Bi (III, to Bi V, pressure calibration fixed point, 298 K) by measurement -> transition pressure 77 kbar
Pb (on increasing pressure) by measurement -> transition pressure 142 kbar
PbF2 (Fm-3m, fluorite, to alpha-PbCl2 type structure, 296 K) by measurement -> transition pressure 4.8 kbar
FeF2 (distorted fluorite, cubic, to hexagonal phase; approximate, 298 K) by measurement -> transition pressure 220 kbar
TiO2 (I41/amd, anatase, to a new form, possibly PbO2 or CaCl2 structure) by measurement -> transition pressure 25.6 kbar
SiO2 (from fourfold to sixfold Si coordination, approximate) by measurement -> transition pressure 90 kbar
GaAs (to orthorhombic GaAs II, on loading, 301 K) by measurement -> transition pressure 172 kbar
NaAlSi2O6(H2O) (analcite I (tetragonal), to monoclinic analcite II, 296 K) by measurement -> transition pressure 7 kbar
Ce (Fm-3m, γ (fcc), to α (fcc, collapsed volume), approximate value, 298 K) by measurement -> transition pressure 8 kbar
BaF2 (Fm-3m, fluorite, to orthorhombic alpha-PbCl2 structure, 295 K) by measurement -> transition pressure 18 kbar
KCl (Fm-3m, NaCl type, to CsCl type, approximate, 293 K) by measurement -> transition pressure 20 kbar
Cs (approximate, second phase change on compression) by measurement -> transition pressure 42 kbar